- SiO2 (quartz): pressure derivative of the bulk modulus (measured) 6.3
- MgAl2O4 (Fd-3m, spinel): pressure derivative of the bulk modulus (measured) 4.2
- MgF2 (P42/mnm, rutile): pressure derivative of the bulk modulus (measured) 5.17
- IrSb3 (Im-3, powder, skutterudite, 298 K): pressure derivative of the bulk modulus (measured) 4.8